Experimental results

By experiment, one obtains for GaAs ((100) face, n-type, air-exposed surface, interfacial reaction likely, with Rh) a Schottky barrier for electrons of 0.9 eV.
Measurements on GaAs ((100) face, sputtered and/or annealed clean surface, with Ag) yield a Schottky barrier for electrons of 0.67 eV.
By experiment, one obtains for Si (n-type; thin platinum silicide layer forms at interface, with Pt) a Schottky barrier for electrons of 0.85 eV.
Measurements on ZnO ((000-1) face, low-defect crystal, oxygen plasma cleaned in vacuum, ideality factor 1.3, with Au) yield a Schottky barrier for electrons of 0.77 eV.
By experiment, one obtains for ZnS (n-type, highest reported value, with Al, 300 K) a Schottky barrier for electrons of 0.8 eV.
By experiment, one obtains for GaAs ((110) face, 1e+17 carriers per cm³, n-type, Si-doped, UHV-cleaved, annealed at 840 K after Al deposition, with Al) a Schottky barrier for electrons of 0.9 eV.
By experiment, one obtains for SiC (P63mc, 4H, with Pt) a Schottky barrier for electrons of 1.9 eV.
By experiment, one obtains for GaAs (film, epitaxial contact, arsenic-rich MBE surface, with Au) a Schottky barrier for electrons of 0.81 eV.